Reported measurements

- BeB2 (ceramic, contains small amount of Be2B, density 2.25 g/cm3): longitudinal speed of sound (measured) 12.8 km/s